{"formula": "Cu0.72Zn0.28 (polycrystal, α, alpha brass, 72% Cu, random orientation)", "source": "measured", "shear modulus [GPa]": 40}
{"formula": "NiF2 (P42/mnm, rutile, Hill average from single-crystal elastic constants, 300 K)", "source": "measured", "shear modulus [GPa]": 46}
{"formula": "NaCl", "source": "measured", "shear modulus [GPa]": 15}
{"formula": "H2O (hexagonal ice, isotropic average, 257 K)", "source": "measured", "shear modulus [GPa]": 3.5}
{"formula": "Ni (polycrystal)", "source": "measured", "shear modulus [GPa]": 79}
{"formula": "Pr (α, dhcp)", "source": "measured", "shear modulus [GPa]": 15}
{"formula": "Ti (polycrystal, commercially pure, annealed sheet)", "source": "measured", "shear modulus [GPa]": 45}
{"formula": "V (Im-3m, bcc)", "source": "measured", "shear modulus [GPa]": 48}
{"formula": "C60 (pristine fullerite)", "source": "measured", "shear modulus [GPa]": 4.8}
{"formula": "Mg (angle as printed, along 44.5°)", "source": "measured", "shear modulus [GPa]": 18}
{"formula": "B4C (ceramic)", "source": "measured", "shear modulus [GPa]": 187}
{"formula": "ZnS (ceramic, polycrystal average computed from measured single-crystal data, 293 K)", "source": "measured", "shear modulus [GPa]": 33}
{"formula": "CaCO3 (Pnma, aragonite)", "source": "measured", "shear modulus [GPa]": 39}
{"formula": "Cd", "source": "measured", "shear modulus [GPa]": 22}
{"formula": "Rb (quasi-isotropic, 298 K)", "source": "measured", "shear modulus [GPa]": 0.67}
{"formula": "Re (polycrystal)", "source": "measured", "shear modulus [GPa]": 180}
{"formula": "Zn (single-crystal shear on glide plane along glide direction)", "source": "measured", "shear modulus [GPa]": 40}
{"formula": "W (polycrystal)", "source": "measured", "shear modulus [GPa]": 169}
{"formula": "Ni (approximate typical value)", "source": "measured", "shear modulus [GPa]": 77}
{"formula": "CaAl2Si2O8 (Ca-feldspar)", "source": "measured", "shear modulus [GPa]": 38}
{"formula": "Sc", "source": "measured", "shear modulus [GPa]": 31}
{"formula": "Fe40Co40B20 (amorphous, 298 K)", "source": "measured", "shear modulus [GPa]": 65}
{"formula": "Ti2AlC0.5N0.5 (MAX phase, hexagonal)", "source": "measured", "shear modulus [GPa]": 123}
{"formula": "Cu (polycrystal, commercial wire, softened by heating to redness and quenching in water)", "source": "measured", "shear modulus [GPa]": 46}
{"formula": "Hg2Cl2 (tetragonal, Hill average of single-crystal constants, 298 K)", "source": "measured", "shear modulus [GPa]": 6.9}
{"formula": "Au (single-crystal modulus for specimen axis along the given direction, along [111])", "source": "measured", "shear modulus [GPa]": 18}
{"formula": "Ca5(PO4)3F (fluorapatite, isotropic polycrystal average)", "source": "measured", "shear modulus [GPa]": 47}
{"formula": "CaO (Fm-3m, lime, Hill average from single-crystal moduli, 298 K)", "source": "measured", "shear modulus [GPa]": 81}
{"formula": "Zr (α (hexagonal))", "source": "measured", "shear modulus [GPa]": 35}
{"formula": "CaCO3 (calcite, isotropic polycrystalline average)", "source": "measured", "shear modulus [GPa]": 32}
{"formula": "Tc (P63/mmc, polycrystal, hcp, 78 K)", "source": "measured", "shear modulus [GPa]": 124}
{"formula": "Ta", "source": "measured", "shear modulus [GPa]": 70}